Values from experiment

Te(OH)6(TlH2PO4)2 | measured | monoclinic angle β 113.38 °
FeSO4(OH)(H2O)2 (butlerite) | measured | monoclinic angle β 108.5 °